composition, source, heat capacity [J/(mol K)]
"HgCl2 (Pnma, 298.15 K)", experimental, 73.9
Sr (298 K), experimental, 26.79
"In (face-centered tetragonal, 298 K)", experimental, 27.4
"Al2Si2O5(OH)4 (dickite, 298.15 K)", experimental, 239.79